Values from experiment

[experimental] ZrO2 (monoclinic, along c, 300 to 1383 K): linear thermal expansion coefficient = 13.6 10⁻⁶/K
[experimental] GaAs: linear thermal expansion coefficient = 6.12 10⁻⁶/K
[experimental] Ni (film, electrodeposited, sulfamate bath, 293 to 473 K): linear thermal expansion coefficient = 13.6 10⁻⁶/K
[experimental] Se (amorphous, 313 K): linear thermal expansion coefficient = 36.8 10⁻⁶/K